| compound | Schottky barrier for holes [eV], experimental |
|---|---|
| Si (optical barrier height, p-type Si, with CoSi2) | 0.44 |
| AlSb (p-type, with Ti) | 0.53 |
| Si (p-type, etched surface, with Au) | 0.35 |
| Si ((110) face, p-type, epitaxial (110), tentatively 8-fold interface, with CoSi2) | 0.42 |
| Si (p-type, with Pb) | 0.54 |
| InP ((100) face, p-type, in hydrogen atmosphere, with Ru) | 0.85 |
| SnS (p-type, average value, with Ag) | 0.65 |
| InP (p-type, in hydrogen atmosphere, with Ru) | 0.85 |